Experimental results

Task: give the experimental result for SiC (ceramic, sintered, density 3.15 g/cm3).
Answer: Poisson's ratio 0.21

Task: give the experimental result for Mg (hexagonal).
Answer: Poisson's ratio 0.29

Q: What Poisson's ratio has been measured for Cs (Im-3m, bcc)?
A: 0.36.

Task: give the experimental result for MoSi2 (I4/mmm, tetragonal, sample density 5.966 g/cm3, about 95% dense, 298 K).
Answer: Poisson's ratio 0.17

Q: What Poisson's ratio has been measured for Nb?
A: 0.39.

Task: give the experimental result for PbI2 (P-3m1, CdI2 type, Hill average of single-crystal elastic constants, 298 K).
Answer: Poisson's ratio 0.31

Q: What Poisson's ratio has been measured for W (bulk)?
A: 0.28.

Task: give the experimental result for KF (Fm-3m, rock salt, Hill average of single-crystal constants, 298 K).
Answer: Poisson's ratio 0.27

Q: What Poisson's ratio has been measured for CaLa2S4 (ceramic, described as glass-ceramic)?
A: 0.26.

Task: give the experimental result for Ge.
Answer: Poisson's ratio 0.21

Task: give the experimental result for Ba8Cu5Ge41 (sample density 5.91 g/cm3, 298 K).
Answer: Poisson's ratio 0.28

Q: What Poisson's ratio has been measured for Al2O3 (R-3c, ceramic, corundum, 99.9% pure, 15-45 um grains)?
A: 0.22.

Task: give the experimental result for W (film, approximate).
Answer: Poisson's ratio 0.28

Task: give the experimental result for SiC (ceramic, α, sintered, 298 K).
Answer: Poisson's ratio 0.14

Q: What Poisson's ratio has been measured for SiC (approximate, typical value, 298 K)?
A: 0.14.

Task: give the experimental result for Mg (80 K).
Answer: Poisson's ratio 0.28

Task: give the experimental result for Au (from Voigt-averaged single-crystal constants).
Answer: Poisson's ratio 0.41

Q: What Poisson's ratio has been measured for Sn (commercial purity)?
A: 0.36.

Q: What Poisson's ratio has been measured for Au (polycrystal, cast, 99.99% pure)?
A: 0.42.

Q: What Poisson's ratio has been measured for Si (polycrystal, polysilicon)?
A: 0.22.

Q: What Poisson's ratio has been measured for Al (Fm-3m, fcc)?
A: 0.3.

Task: give the experimental result for Pb5Ge3O11 (trigonal, Hill average of single-crystal constants, adiabatic, 298 K).
Answer: Poisson's ratio 0.25

Q: What Poisson's ratio has been measured for NaCl (rock salt)?
A: 0.25.

Task: give the experimental result for Ag.
Answer: Poisson's ratio 0.4